Laboratory data

compound	size of the valence band offset (measured) [eV]
SiO2 (amorphous, film, (100) face, conventional thermal oxide on Si(100), with Si)	4.7
CdSe (amorphous Ge on cleaved CdSe, with Ge, Ge's edge is higher)	1.3
CdTe (with Ge, Ge's edge is higher)	0.85
ZnSe ((110) face, crystalline ZnSe on Ge(110), with Ge, Ge's edge is higher)	1.29
HfO2 (film, with InGaZnO4, InGaZnO4's edge is higher)	0.48
Al2O3 (film, 120 C ALD Al2O3 on hydrogen-terminated diamond, with C)	2.9
CdTe (with ZnTe)	0.1
Si3N4 (film, 6H-SiC (0001) with graphene interlayer, with SiC, SiC's edge is higher)	0.6
In0.52Al0.48As (with In0.53Ga0.47As, In0.53Ga0.47As's edge is higher, 298 K)	0.21
ZnSe (with Ge, Ge's edge is higher)	1.41
HfO2 (film, oxide grown by MOCVD, with Ge, Ge's edge is higher)	3
HfO2 (with GaN)	0.3
CdS (Si overlayer on cleaved CdS(10-10), valence edges extrapolated linearly, with Si, Si's edge is higher, 298 K)	1.55
SiO2 (amorphous, film, (111) face, face is that of the Si substrate, with Si, Si's edge is higher)	4.5
GaAs (surface-activated bonded p+-GaAs/n-SiC, annealed at 400 C, approximate, with SiC, 298 K)	1.8
ZrO2 (film, ultrathin film grown by atomic layer deposition, with Si, Si's edge is higher)	3.7